Laboratory data

When BaCl2(H2O)2 (298 K) is measured, the standard entropy is 203 J/(mol K).